Reported measurements

formula	longitudinal speed of sound (measured) [km/s]
SiO2 (quartz, along 45 deg to x and y axes, 298 K)	5.86